Measurements on NaH (X-ray density) yield a density of 1.363 g/cm³. By experiment, one obtains for Fe2P (hexagonal, 298 K) a density of 6.8 g/cm³. Measurements on Y2Si2O7 (monoclinic) yield a density of 4.06 g/cm³. Measurements on KCaCl3 (chlorocalcite) yield a density of 2.155 g/cm³. Measurements on CaCO3 (Pnma, aragonite, given as specific gravity) yield a density of 2.93 g/cm³. By experiment, one obtains for MgSO4(H2O)7 (289 K) a density of 1.678 g/cm³. Measurements on Be2C yield a density of 2.42 g/cm³. Measurements on CaB2Si2O8 (Pnma, danburite, given as specific gravity) yield a density of 3 g/cm³. By experiment, one obtains for LiNbO3 (3m) a density of 4.64 g/cm³. By experiment, one obtains for Ag3.99Ba6Sn4.00S16 (cubic) a density of 4.645 g/cm³. By experiment, one obtains for Pd (Fm-3m, fcc, 293 K) a density of 12.03 g/cm³. By experiment, one obtains for As2O3 (claudetite, specific gravity) a density of 4.15 g/cm³.